As measured, Al (cubic, 298 K) is found to have an elastic constant C11 of 108.2 GPa.
As measured, InP (F-43m, film, zinc-blende, epitaxial film about 1 um thick on InP) is found to have an elastic constant C11 of 101 GPa.
ZrSiO4 (zircon) was studied experimentally, and its elastic constant C11 equals 423.7 GPa.
As measured, ZnTe (F-43m, sphalerite) is found to have an elastic constant C11 of 71 GPa.
As measured, SiO2 (amorphous, 300 K) is found to have an elastic constant C11 of 77.857 GPa.
MgSiO3 (protoenstatite, 298 K) was studied experimentally, and its elastic constant C11 equals 213 GPa.
As measured, Fe2SiO4 (fayalite (olivine), adiabatic, recommended values, 298 K) is found to have an elastic constant C11 of 266 GPa.
As measured, Si (diamond cubic, p-type, 410 ohm cm, 298 K) is found to have an elastic constant C11 of 165.8 GPa.
As measured, NaAlSi2O6 (jadeite, 298 K) is found to have an elastic constant C11 of 274 GPa.
Na (115 K) was studied experimentally, and its elastic constant C11 equals 8.03 GPa.
MgAl7O11.5 (Fd-3m, spinel, 298 K) was studied experimentally, and its elastic constant C11 equals 300.5 GPa.
LiF (573 K) was studied experimentally, and its elastic constant C11 equals 81.8 GPa.